Experimental results

According to lab measurements, BaIrO3 (powder, 6H) has a unit cell of a = 5.748 Å, b = 9.939 Å, c = 14.358 Å.

According to lab measurements, K2B6H2O11 (298 K) has a unit cell of a = 9.036 Å, b = 6.605 Å, c = 15.997 Å.